Reported measurements

In the laboratory, Al2O3 (R-3c, α, corundum (ruby), ruby, about 0.05% Cr2O3) shows a density of 3.99 g/cm³.

In the laboratory, MgAl2O4 (ceramic, spinel, true density) shows a density of 3.58 g/cm³.

According to lab measurements, MgSiO3 (garnet (majorite), 298 K) has a density of 3.513 g/cm³.

In the laboratory, MnCl2(H2O)2 (C2/m) shows a density of 2.272 g/cm³.

According to lab measurements, H6U(UO2SiO4)6(H2O)30 (P21/c, swamboite, calculated from X-ray cell) has a density of 4.064 g/cm³.

In the laboratory, Ca3Al2(SiO4)3 (Ia-3d, grossular garnet, 600 K) shows a density of 3.571 g/cm³.

In the laboratory, SrAl3(PO4)2(OH)5(H2O) (goyazite) shows a density of 3.26 g/cm³.

In the laboratory, Ca4.5Si6O16(OH)(H2O)5 (Cm, normal 11 Å tobermorite, tobermorite-2M (MDO2), c-unique monoclinic cell, gamma 123.18 deg) shows a density of 2.511 g/cm³.

According to lab measurements, PuSi2 has a density of 9.1 g/cm³.

According to lab measurements, Si3N4 has a density of 3.24 g/cm³.

According to lab measurements, CuAlGeSe4 (tetragonal, experimental density) has a density of 4.75 g/cm³.

In the laboratory, KCuZnS2 (tetragonal, calculated from X-ray cell) shows a density of 3.78 g/cm³.

According to lab measurements, Ca5Si6O17(H2O)5 (P1, clinotobermorite, X-ray density) has a density of 2.61 g/cm³.

According to lab measurements, MgF2 (P42/mnm, sellaite) has a density of 3.18 g/cm³.

According to lab measurements, H2O (ice, initial bulk density of shock-wave sample) has a density of 0.915 g/cm³.

According to lab measurements, Fe3O4 (magnetite) has a density of 5.197 g/cm³.

According to lab measurements, LiAlSi4O10 (petalite, from specific gravity) has a density of 2.4 g/cm³.

In the laboratory, Zn(IO3)2 (298 K) shows a density of 5.064 g/cm³.

According to lab measurements, PbF2 (one of two values, 291 K) has a density of 7.763 g/cm³.

In the laboratory, Re (at STP) shows a density of 21.02 g/cm³.

In the laboratory, Li (6Li isotope) shows a density of 0.462 g/cm³.

In the laboratory, TlMnBr3 (Pnma, NH4CdCl3 type) shows a density of 5.77 g/cm³.

According to lab measurements, Tb (hexagonal) has a density of 8.272 g/cm³.

According to lab measurements, SiO2 (low quartz (trigonal), 298 K) has a density of 2.65 g/cm³.